Reported measurements

| composition | saturation moment per atom [μB], measured |
|---|---|
| Gd3Fe5O12 (Ia-3d, garnet, 0 K) | 0.8 |
| GdFeAl (P63/mmc, MgZn2 type) | 1.94 |
| Mg0.6Zn0.4Fe2O4 | 0.543 |
| Fe (film, 6 Å thick epitaxial (110) film on W(110), extrapolated to 0 K, 0 K) | 2.1 |
| Co0.775Mn0.225 | 0.57 |
| ThFe3 (R-3m, PuNi3 type, 0 K) | 1.03 |
| Co2TiAl (Heusler) | 0.185 |
| Ni0.958Mo0.042 (extrapolated to 0 K) | 0.37 |